Values from experiment

formula & method & elastic constant C12 [GPa] \\
\hline
(ZrO2)0.919(Y2O3)0.081 (cubic) & experiment & 95.2 \\